Laboratory data

GeTe (rhombohedral, A1 mode) by measurement -> highest zone-centre phonon 122 cm⁻¹
CuGaS2 (I-42d, LO, Γ4 symmetry, 300 K) by measurement -> highest zone-centre phonon 401 cm⁻¹